{"formula": "AlN", "source": "measured", "piezoelectric coefficient d31 [pC/N]": -3.2}
{"formula": "Ba0.777Pb0.090Ca0.133TiO3 (ceramic, tetragonal perovskite, poled ceramic)", "source": "measured", "piezoelectric coefficient d31 [pC/N]": -20}
{"formula": "Ba(Zr0.2Ti0.8)O3 (ceramic, magnitude, sign not printed; normally sintered at 1400 C)", "source": "measured", "piezoelectric coefficient d31 [pC/N]": 91}
{"formula": "BaTiO3 (poled, hydrothermally synthesized)", "source": "measured", "piezoelectric coefficient d31 [pC/N]": -185}
{"formula": "Ba0.88Pb0.12TiO3 (ceramic, poled)", "source": "measured", "piezoelectric coefficient d31 [pC/N]": -43.4}
{"formula": "LiNbO3", "source": "measured", "piezoelectric coefficient d31 [pC/N]": -0.83}
{"formula": "Na0.5K0.5NbO3 (ceramic, orthorhombic perovskite, hot pressed, poled ceramic)", "source": "measured", "piezoelectric coefficient d31 [pC/N]": -49}
{"formula": "LiNbO3", "source": "measured", "piezoelectric coefficient d31 [pC/N]": -0.9}